Experimental results

By experiment, one obtains for Pd (for Pd) an activation energy of diffusion of 2.758 eV.
By experiment, one obtains for GaAs (for Zn, 873 to 1253 K) an activation energy of diffusion of 2.49 eV.
Measurements on CsCl (vacancies plus vacancy pairs, for Cl, 633 to 733 K) yield an activation energy of diffusion of 1.29 eV.
Measurements on PbS (n-type, 1e18 cm-3 excess Pb, for S, 773 to 1023 K) yield an activation energy of diffusion of 1.16 eV.
Measurements on AgI (β, for I, 353 to 413 K) yield an activation energy of diffusion of 0.29 eV.
By experiment, one obtains for Fe (fcc, interstitial diffusion, for H) an activation energy of diffusion of 0.44732 eV.
By experiment, one obtains for Si (interstitial mechanism, for K) an activation energy of diffusion of 0.76 eV.
Measurements on Ni (Fm-3m, fcc, for Cu) yield an activation energy of diffusion of 2.6533 eV.
By experiment, one obtains for C (diamond, effective value, diffusing species not identified, for Li) an activation energy of diffusion of 0.9 eV.
By experiment, one obtains for Si (singly negative vacancy component, for As) an activation energy of diffusion of 4.1 eV.
Measurements on CdTe (fastest component of multi-part profile, for I) yield an activation energy of diffusion of 0.21 eV.
By experiment, one obtains for Hg0.8Cd0.2Te (undoped, above 250 C, for Hg) an activation energy of diffusion of 1.22 eV.
By experiment, one obtains for Ge (intrinsic diffusion, for Sb) an activation energy of diffusion of 2.55 eV.
By experiment, one obtains for Rb (for Rb) an activation energy of diffusion of 0.41 eV.
By experiment, one obtains for Si (for B) an activation energy of diffusion of 3.65 eV.
Measurements on Ag (fcc, for Ag) yield an activation energy of diffusion of 1.76 eV.
By experiment, one obtains for Nb (Im-3m, bcc, for Nb) an activation energy of diffusion of 4.0939 eV.
By experiment, one obtains for SiO2 (amorphous, film, phosphosilicate source, N2 ambient, for P) an activation energy of diffusion of 4.03 eV.
Measurements on NaF (for Na, 823 to 923 K) yield an activation energy of diffusion of 2 eV.
Measurements on KBr (high-temperature region, for Ar) yield an activation energy of diffusion of 0.36 eV.
By experiment, one obtains for MgO (given as impurity migration energy, for Sr) an activation energy of diffusion of 3.09 eV.
Measurements on Si (for Li) yield an activation energy of diffusion of 0.7 eV.
By experiment, one obtains for BaF2 (above 1000 C, after neutron irradiation, independent of dose, for Xe) an activation energy of diffusion of 3.7 eV.
By experiment, one obtains for Si (interstitial diffusion, intrinsic Si, for Cr, 300 to 673 K) an activation energy of diffusion of 0.79 eV.
By experiment, one obtains for CdTe (condition labelled II, undefined, for Te, 773 to 1073 K) an activation energy of diffusion of 1.38 eV.
By experiment, one obtains for Cd (anisotropic, for Cd) an activation energy of diffusion of 0.83 eV.
By experiment, one obtains for Si (recommended average of two published fits, for Co, 1173 to 1373 K) an activation energy of diffusion of 0.53 eV.
By experiment, one obtains for Zr2NiH2 (from hydrogen jump rate, for H) an activation energy of diffusion of 0.15 eV.
Measurements on AgCl (for Na, 453 to 573 K) yield an activation energy of diffusion of 1.19 eV.
Measurements on Si (amorphous, film, hydrogenated amorphous silicon (a-Si:H), for D) yield an activation energy of diffusion of 1.53 eV.
Measurements on Ag (for Ni) yield an activation energy of diffusion of 2.3764 eV.
Measurements on Pd (Fm-3m, fcc, dilute H limit, up to 1220 K, for H) yield an activation energy of diffusion of 0.23 eV.